{"formula": "LiIn (chemical diffusion coefficient (not self-diffusion), maximum within phase's composition range, for Li, 688 K)", "source": "experimental", "diffusion coefficient [cm²/s]": 4e-05}
{"formula": "Fe (γ, for C, 1200 K)", "source": "experimental", "diffusion coefficient [cm²/s]": 1.28e-07}
{"formula": "V2O5 (for Li, 298 K)", "source": "experimental", "diffusion coefficient [cm²/s]": 1e-08}
{"formula": "U (polycrystal, β, for Cr, 1013 K)", "source": "experimental", "diffusion coefficient [cm²/s]": 1.07e-09}
{"formula": "Si (total Fe, depth profile within about 100 nm of surface, for Fe, 703 K)", "source": "experimental", "diffusion coefficient [cm²/s]": 5.7e-09}
{"formula": "Fe0.96Zn0.04 (Im-3m, α, chemical interdiffusion coefficient, for Zn, 1000 K)", "source": "experimental", "diffusion coefficient [cm²/s]": 1.05e-12}
{"formula": "Ge (implanted, dose 1e12-1e13 cm-2, 300 nm SiO2 cap, for Sb, 873 K)", "source": "experimental", "diffusion coefficient [cm²/s]": 1.2e-13}
{"formula": "La2Ni0.8Co0.2O4 (K2NiF4 type, tracer D*, oxygen-excess (4+delta), for O, 973 K)", "source": "experimental", "diffusion coefficient [cm²/s]": 4e-08}
{"formula": "Cu2S (for Se, 967 K)", "source": "experimental", "diffusion coefficient [cm²/s]": 4.9e-10}
{"formula": "Cu0.97Al0.03 (Cu-Al solid solution, 3 at.% Al, for Al, 973 K)", "source": "experimental", "diffusion coefficient [cm²/s]": 5e-11}
{"formula": "Si (for Bi, 1373 K)", "source": "experimental", "diffusion coefficient [cm²/s]": 2e-14}
{"formula": "NaAl11O17 (β-Al2O3, for Na, in the basal plane, 573 K)", "source": "experimental", "diffusion coefficient [cm²/s]": 1e-05}